Reported measurements

By experiment, one obtains for ZnCr2O4 (Fd-3m, spinel, for Zn) a diffusion prefactor D0 of 60 cm²/s.

By experiment, one obtains for Ti0.959Fe0.041 (for Fe, 1273 to 1573 K) a diffusion prefactor D0 of 1.7 cm²/s.

Measurements on Ti (P63/mmc, α, 1 atm N2, measured above the α-β transformation point, for N, 1173 to 1873 K) yield a diffusion prefactor D0 of 0.012 cm²/s.

Measurements on Si (for Au) yield a diffusion prefactor D0 of 0.00275 cm²/s.

By experiment, one obtains for GaAs (F-43m, zincblende, for Cu) a diffusion prefactor D0 of 0.03 cm²/s.

By experiment, one obtains for NiO (for Co, 1358 to 1922 K) a diffusion prefactor D0 of 0.00912 cm²/s.

Measurements on CdTe (fastest component of multi-part profile, for I) yield a diffusion prefactor D0 of 7e-11 cm²/s.

Measurements on Cd (for In, in the basal plane, 433 to 573 K) yield a diffusion prefactor D0 of 0.09 cm²/s.

By experiment, one obtains for CaF2 (Fm-3m, fluorite type, for F, 623 to 1213 K) a diffusion prefactor D0 of 50 cm²/s.

By experiment, one obtains for AgBr (for Mn, 623 to 688 K) a diffusion prefactor D0 of 2.02e+07 cm²/s.

Measurements on Au (Fm-3m, fcc, for Au) yield a diffusion prefactor D0 of 0.11 cm²/s.

By experiment, one obtains for Cu (for Sn) a diffusion prefactor D0 of 0.14 cm²/s.

Measurements on Al (self-diffusion, for Al) yield a diffusion prefactor D0 of 0.173 cm²/s.

By experiment, one obtains for Ni (chemical interdiffusion, 0-0.93 mol% Mo, for Mo, 1423 to 1673 K) a diffusion prefactor D0 of 3 cm²/s.

By experiment, one obtains for UO2.002 (for U, 1723 to 2073 K) a diffusion prefactor D0 of 0.00043 cm²/s.

Measurements on SiO2 (amorphous, film, AsH3 source, O2+N2, for As) yield a diffusion prefactor D0 of 98.2 cm²/s.

Measurements on Si (diamond cubic, for Si) yield a diffusion prefactor D0 of 1460 cm²/s.

By experiment, one obtains for Ag (for Ag) a diffusion prefactor D0 of 1.06 cm²/s.

Measurements on Fe2O3 (polycrystal, α, for Fe, 1223 to 1323 K) yield a diffusion prefactor D0 of 1300000 cm²/s.

By experiment, one obtains for MgO (for O, 1023 to 1273 K) a diffusion prefactor D0 of 4.8e-14 cm²/s.

By experiment, one obtains for Ti0.2U0.8 (γ, interdiffusion, for Ti, 1223 to 1348 K) a diffusion prefactor D0 of 0.0014 cm²/s.

By experiment, one obtains for Nb (Im-3m, bcc, for C) a diffusion prefactor D0 of 0.0046 cm²/s.

Measurements on Kr (solid, for Kr, 90 to 115 K) yield a diffusion prefactor D0 of 5 cm²/s.

By experiment, one obtains for Nb (impurity diffusion, for C) a diffusion prefactor D0 of 0.004 cm²/s.

By experiment, one obtains for Fe0.478Al0.522 (Pm-3m, B2, for Fe, 1173 to 1423 K) a diffusion prefactor D0 of 60 cm²/s.

By experiment, one obtains for Si (interstitial diffusion, for Ti, 1223 to 1473 K) a diffusion prefactor D0 of 0.015 cm²/s.

Measurements on Fe0.688Ti0.312 (for Fe, 1123 to 1373 K) yield a diffusion prefactor D0 of 0.8 cm²/s.

Measurements on NiAl (β, for Ni, 1273 to 1623 K) yield a diffusion prefactor D0 of 4.5 cm²/s.

Measurements on Ni (chemical diffusion, 0 to <1 at% Si, for Si, 1393 to 1573 K) yield a diffusion prefactor D0 of 1.5 cm²/s.

Measurements on Mn0.01Zr0.99 (polycrystal, for Zr, 1173 to 1473 K) yield a diffusion prefactor D0 of 0.00012 cm²/s.

Measurements on Pb2SiO4 (just below melting point, for Pb) yield a diffusion prefactor D0 of 8.2 cm²/s.

By experiment, one obtains for Th (polycrystal, β, for Fe) a diffusion prefactor D0 of 0.004 cm²/s.